| Compound | $E_g$ (eV) |
|---|---|
| Cs3BAs2 | 1.8 |
| iron hemiboride (Fe2B) | 0 |
| caesium triborate (CsB3O5) | 7.42 |
| Ga4B2O9 | 4.46 |